Experimental results

[experimental] CuCr2O4 (spinel, Yafet-Kittel ferrimagnet): Curie temperature = 135 K
[experimental] La0.7Te0.3Mn0.9Fe0.1O3 (rhombohedral): Curie temperature = 171 K
[experimental] GdNi5 (Haucke phase): Curie temperature = 33 K
[experimental] Mn3SbN (P4/mmm, tetragonal antiperovskite, ferrimagnetic, first-order transition): Curie temperature = 353 K
[experimental] Mn3InN (perovskite, weak ferromagnetism): Curie temperature = 366 K
[experimental] Th0.6U0.4Co2Ge2 (I4/mmm, polycrystal, ThCr2Si2 type, Co moments order, below antiferromagnetic ordering of U moments): Curie temperature = 80 K
[experimental] Gd2Co7 (crystalline compound): Curie temperature = 775 K
[experimental] LaFe11.5Si1.5: Curie temperature = 198 K
[experimental] La0.67Sr0.33Mn0.95Sn0.05O3 (bulk): Curie temperature = 331 K
[experimental] GdCo4B: Curie temperature = 505 K
[experimental] CrMn2O4: Curie temperature = 65 K
[experimental] (VO)3(Cr(CN)6)2(H2O)13.5: Curie temperature = 115 K
[experimental] Ni3Mn (ordered alloy): Curie temperature = 743 K
[experimental] Gd2Ni17 (approximate value): Curie temperature = 200 K
[experimental] Cu2MnIn (L21): Curie temperature = 500 K
[experimental] Fe2O3 (γ, disordered spinel): Curie temperature = 863 K